It takes about 2.15 eV to lift an electron across the gap of Na8Eu2(Ge2S6)2.

HgSb4S8 (Eg = 1.68 eV) is a semiconductor.